Laboratory data

- YVO4 (I41/amd, undoped, approximate literature average, along a): thermal conductivity (measured) 7 W/(m K)
- GaN (film, single-crystal film, 300 K): thermal conductivity (measured) 155 W/(m K)